{"formula": "Cu4Te3 (rickardite)", "source": "lab-measured", "density [g/cm³]": 7.5}
{"formula": "Ba(NbO3)2", "source": "lab-measured", "density [g/cm³]": 5.4}